| compound | bond length [Å], experimental |
|---|---|
| NiCl2(H2O)2 (C2/m, longer of two Ni-Cl distances, for Ni-Cl) | 2.4 |
| Fe2O3 (γ (maghemite, defect spinel), octahedral site, for Fe-O) | 2 |
| Ba3Si6O12N2 (P-3, Ba(1) site, six bonds, for Ba-O) | 2.7 |
| KBF4 (avogadrite, orthorhombic, for B-F) | 1.4 |
| AuXe2(Sb2F11)2 (cis isomer, F-bridged to Sb, for Au-Xe) | 2.7 |
| Hf (P63/mmc, hcp, for Hf-Hf) | 3.1 |
| Ni (P63/mmc, alpha, hcp, for Ni-Ni) | 2.5 |
| CsMnCl3(H2O)2 (Pcca, Cl(2) site, for Mn-Cl) | 2.5 |
| CaB3O4(OH)3(H2O) (P21, colemanite, ferroelectric, water A, O9A-H99A, for O-H) | 1.1 |
| SiO2 (P42/mnm, stishovite, mean, octahedral Si, for Si-O) | 1.8 |
| Ni(OH)2 (crystalline, for Ni-O) | 2.1 |
| Mn(NSF3)4(AsF6)2 (P21/c, for Mn-N) | 2.2 |